Laboratory data

Measurements on Fe50Co50 yield a saturation magnetisation of 2.46 T.

By experiment, one obtains for Yb2.3Pr0.7Fe4GaO12 (film) a saturation magnetisation of 0.026 T.